Measured properties

Experiment gives LiAlSi2O6 (at 589 nm, spodumene (hiddenite), least principal value) a refractive index of 1.66.
Experiment gives Ba0.67Pb0.33(UO2)2(VO4)2(H2O)5 (francevillite, least principal value) a refractive index of 1.785.
Experiments find that KI (at 405 nm, cubic) has a refractive index of 1.7184.
Experiments find that Pt (at 1000 nm) has a refractive index of 3.42.
Experiment gives BeAlSiO4(OH) (at 589 nm, euclase, birefringent) a refractive index of 1.65.
Experiments find that Na (at 633 nm) has a refractive index of 0.051.
Experiments find that Ca9B26O34(OH)24Cl4(H2O)13 (P21, at 589 nm, ruitenbergite, least principal value) has a refractive index of 1.542.
Experiment gives CaHBO3 (at 589 nm, greatest principal value) a refractive index of 1.658.
Experiments find that CaPd(CN)4(H2O)5 (at 589 nm, greatest principal value) has a refractive index of 1.639.
Experiment gives CaWO4 (I41/a, at 589 nm, scheelite, along c) a refractive index of 1.936.
Experiments find that Eu2SiO4 (at 589 nm, least principal value) has a refractive index of 1.84.
Experiment gives Na0.875K0.125Cl (at 589 nm) a refractive index of 1.536.
Experiments find that Ca4Al2O7(SiO2)(H2O)12 (at 589 nm, along c) has a refractive index of 1.523.
Experiment gives CaSO4(H2O)0.5 (at 589 nm, α-hemihydrate (bassanite), middle principal value) a refractive index of 1.5595.
Experiment gives SiC (at 501.7 nm, hexagonal, along c, 298 K) a refractive index of 2.7337.
Experiment gives KFe3AlSi3O10(OH)2 (at 589 nm, annite, greatest principal value) a refractive index of 1.691.
Experiments find that CdTe (visible light, region of no absorption) has a refractive index of 2.84.
Experiment gives SiO2 (P42/mnm, at 589 nm, stishovite, average over directions) a refractive index of 1.81.
Experiments find that Mn2SiO4 (at 589 nm, olivine, middle principal value) has a refractive index of 1.786.
Experiment gives AlSb (near the band-gap wavelength) a refractive index of 3.4.
Experiment gives SrSO4 (at 589 nm, celestite, least principal value) a refractive index of 1.6215.
Experiment gives (ZrO2)0.89(Y2O3)0.11 (at 435.8 nm, cubic) a refractive index of 2.2101.
Experiments find that CsBr (at 39000 nm, 293 K) has a refractive index of 1.5624.
Experiments find that Fe2O3 (at 535 nm, α) has a refractive index of 3.08.
Experiment gives BaTi(SiO3)3 (at 589 nm, greatest principal value) a refractive index of 1.804.
Experiment gives Ca3SiO5 (at 589 nm, hatrurite, biaxial crystals, least principal value) a refractive index of 1.716.
Experiments find that Nd0.1Gd0.9Al3(BO3)4 (at 589.3 nm, in the basal plane) has a refractive index of 1.789.
Experiments find that LiNbO3 (at 532 nm, along c) has a refractive index of 2.2178.
Experiment gives NiO (at 671 nm, bunsenite) a refractive index of 2.37.
Experiment gives C (at 400 nm, graphite, in the basal plane, 298 K) a refractive index of 2.6506.
Experiment gives Ca3(B3O3(OH)6)2(H2O)2 (C2/c, at 589 nm, nifontovite, middle principal value) a refractive index of 1.578.
Experiment gives ZnS (film, at 450 nm) a refractive index of 2.48.